Values from experiment

[measured] LiNbO3 (approximate): ferroelectric Curie temperature = 1190 °C
[measured] BaTiO3 (ceramic, type B commercial ceramic, approximate): ferroelectric Curie temperature = 115 °C
[measured] LiNbO3 (congruent composition, 48.35-48.40 mol% Li2O): ferroelectric Curie temperature = 1142 °C
[measured] Ba0.7Ca0.1Sr0.2Ti0.9Zr0.1O3 (ceramic, perovskite, permittivity maximum at 100 kHz, tetragonal-cubic): ferroelectric Curie temperature = 43 °C
[measured] Pb0.55Sr0.45Nb2O6 (ceramic): ferroelectric Curie temperature = 250 °C
[measured] PbTiO3 (perovskite): ferroelectric Curie temperature = 493 °C
[measured] BaTiO3 (perovskite, mean literature value, varies with sample quality): ferroelectric Curie temperature = 128 °C
[measured] BaTiO3 (perovskite, approximate, cubic above this temperature): ferroelectric Curie temperature = 130 °C